| composition | refractive index, measured |
|---|---|
| CaF2 (at 3000 nm) | 1.42 |